Values from experiment

Cu0.970Pd0.030 (polycrystal, 350 K) | measured | resistivity 4.74 μΩ cm
Pb (293 K) | measured | resistivity 22.2 μΩ cm
Pd0.5Ag0.5 | measured | resistivity 31 μΩ cm
Zn (film, metal coating) | measured | resistivity 5.92 μΩ cm
Ba (bcc, 293 K) | measured | resistivity 33.2 μΩ cm
Cu (annealed, average value) | measured | resistivity 1.72 μΩ cm
C (graphite, pyrolytic graphite/HOPG, along c) | measured | resistivity 40000 μΩ cm
Cu0.990Zn0.010 (99 wt% Cu, 273 K) | measured | resistivity 1.84 μΩ cm